Measured properties

Q: What melting point has been measured for Mg5Gd?
A: 915 K.

Task: give the experimental result for Tl2S (hexagonal).
Answer: melting point 730 K